When Tl (P63/mmc, alpha, hcp, adiabatic, 295 K) is measured, the elastic constant C13 is 29 GPa.

Researchers measured Te and found that its elastic constant C13 is 25 GPa.

When Mg (adiabatic, 298 K) is measured, the elastic constant C13 is 22 GPa.

Researchers measured Mg1.8Fe0.2SiO4 (olivine, isothermal, 298 K) and found that its elastic constant C13 is 71 GPa.

When Zn (hexagonal, 298 K) is measured, the elastic constant C13 is 50 GPa.

When Mg (hexagonal) is measured, the elastic constant C13 is 22 GPa.

Researchers measured Al2O3 (900 K) and found that its elastic constant C13 is 106 GPa.

Researchers measured H2O (hexagonal ice, 270 K) and found that its elastic constant C13 is 5.6 GPa.

When AgGaS2 (I-42d, chalcopyrite) is measured, the elastic constant C13 is 59 GPa.

Researchers measured In (tetragonal) and found that its elastic constant C13 is 41 GPa.

When Gd2(MoO4)3 (orthorhombic, point group mm2) is measured, the elastic constant C13 is 24 GPa.

When As (R-3m, α-As) is measured, the elastic constant C13 is 62 GPa.